formula, source, linear thermal expansion coefficient [10⁻⁶/K]
"Ni (Fm-3m, fcc, about 99.8% pure, vacuum-melted, 298 to 373 K)", measured, 13
"InN (P63mc, wurtzite, along c, 360 K)", measured, 3.1
"SiC (ceramic, hot pressed)", measured, 4.5
Zn (293 K), measured, 32
"InSe (along c, 150 K)", measured, 8.9
"AlSb (zincblende, 300 K)", measured, 3.7
"Nb (Im-3m, A2, 293 to 573 K)", measured, 7.5
ScSi (293 to 853 K), measured, 9.4